Ag2CdSnS4 (low-temperature orthorhombic, Pnm2_1, one of two possible indexings) | measured | unit cell a = 8.18 Å, b = 7.01 Å, c = 6.67 Å